[measured] MgF2 (film, antireflection coating layer): refractive index = 1.38
[measured] CdS (at 300 nm): refractive index = 2.83